Experiment gives La2O3 (from refractive index squared) an electronic permittivity of 4.